formula, source, reflectance [%]
"CuFeSe2 (at 546 nm, eskebornite, in the basal plane)", experimental, 35
"V7S8 (P3221, at 470 nm, eliopoulosite, Ro, natural, about 6% Ni, Fe, Co, Mo for V, in the basal plane)", experimental, 35
"TlI (at 33000 nm, residual-ray band)", experimental, 17
"PbBi2Te2S2 (at 580 nm, aleksite)", experimental, 53
"Cu6As (P63/mmc, at 580 nm, algodonite)", experimental, 65
"TiO2 (P42/mnm, at 248 nm, rutile, from measured n and k, in the basal plane)", experimental, 27
"Rh (film, at 1710 nm, freshly deposited film, 298 K)", experimental, 90
"Ag (at 700 nm, mainly polished surfaces, 298 K)", experimental, 95
"As (Cmce, at 640 nm, arsenolamprite, R2, natural mineral)", experimental, 46
Zn (at 1600 nm), experimental, 90
"Au (at 508 nm, polished)", experimental, 50
"CaSb10O10S6 (C2/c, at 589 nm, sarabauite, R1, polished section)", experimental, 19
"Zn (at 505 nm, in the basal plane)", experimental, 82
"Ni (at 700 nm, mainly polished surfaces, 298 K)", experimental, 69
"Ag2SnFeS4 (at 480 nm, hocartite, apparent extraordinary R'e, section not exactly along c)", experimental, 23
"Sb2S3 (stibnite, white light (3050 K source), relative to pyrite 54.5%, mean over orientations, 298 K)", experimental, 35
"Au (at 200 nm, 298 K)", experimental, 21
"Cu3AsS4 (I-42m, at 640 nm, tetragonal, R2 of anisotropic section)", experimental, 30
"Ag (film, at 582 nm)", experimental, 99
"Cr2O3 (at 589 nm, eskolaite, in the basal plane)", experimental, 20
"Pb13CuSb7S24 (Pmn21, at 700 nm, R2 of bireflectance pair, polished section)", experimental, 40
Ir (at 5240 nm), experimental, 94
"Cu2O (Pn-3m, at 370 nm, cuprite, natural mineral, polished section, mean value)", experimental, 35
"Sb (at 1000 nm, native mineral, in air, unpolarised, mean over measurements)", experimental, 67
"GaAs (at 826.6 nm, derived from measured pseudo-optical function)", experimental, 33
"MnO2 (at 420 nm, pyrolusite, maximum)", experimental, 30
"Sr (at 600 nm, smooth surface, 298 K)", experimental, 71
"PbAgSb3S6 (at 640 nm, R2, maximum polarisation)", experimental, 38
"PdBi2 (C2/m, at 420 nm, froodite, R1, lower of two polarisations, natural mineral)", experimental, 51
"PtAs2 (at 580 nm, sperrylite)", experimental, 56
"Al0.804Ga0.196As (at 590.4 nm, pseudo-optical function, no surface overlayer correction)", experimental, 29
"CoAsS (at 400 nm, cobaltite, natural mineral, mean value, unpolarised light)", experimental, 48